Values from experiment

formula & method & refractive index \\
\hline
SiO2 (amorphous, at 488 nm, 298 K) & experiment & 1.5 \\
AlO(OH) (at 589 nm, middle principal value) & experiment & 1.7 \\
CeO2 (at 800 nm) & experiment & 2.4 \\
ZnFe2(OH)2(AsO4)2(H2O)4 (at 589 nm, greatest principal value) & experiment & 1.8 \\
HgS (cinnabar, greatest principal value) & experiment & 3.3 \\
Si (mean over 1.1-6.5 um) & experiment & 3.5 \\
Na4AlBeSi4O12Cl (at 589 nm, tugtupite, translucent faceted specimens, in the basal plane) & experiment & 1.5 \\
Pb5(AsO4)3Cl (at 589 nm, apatite, along c) & experiment & 2.1 \\
PbO & experiment & 2.6 \\
ZnS (P63mc, at 589 nm, wurtzite, anisotropic crystal) & experiment & 2.4 \\
Ba2Ti(SiO4)2 (at 589 nm, least principal value) & experiment & 1.8 \\
HIO3 (at 1200 nm, α, axes in IRE convention, b = 7.7333 A, along b, 298 K) & experiment & 1.9 \\